Laboratory data

composition, source, diffusion prefactor D0 [cm²/s]
InP (for Ag), experimental, 0.00036
"NaCl (for Ag, 849 to 999 K)", experimental, 380
"C (graphite, protium, absence of trapping, for H)", experimental, 0.9
"Ge (for Cd, 1023 to 1223 K)", experimental, 1.75e+09
"Ge (interstitial component, for Cu, 1023 to 1173 K)", experimental, 0.00019
"Ag (fcc, for Ag)", experimental, 0.67
"InP (for Fe, 873 to 973 K)", experimental, 680000
"TiAl (γ, for Al)", experimental, 211
"Ta (α, for H, 233 to 523 K)", experimental, 0.0003
NiAl2O4 (for Cr), experimental, 0.0012
"Pb (polycrystal, lattice diffusion, for Pb)", experimental, 1.17
"Be (anisotropic, for Be)", experimental, 0.52
InAs (for Sn), experimental, 1.5e-06
"NaCl (high temperature, intrinsic region, for Na)", experimental, 3.1
"Th (polycrystal, α, for Co)", experimental, 0.0005
"CdS (for Ag, 523 to 773 K)", experimental, 25